{"formula": "Pt0.826Rh0.174", "source": "measured", "melting point [°C]": 1830}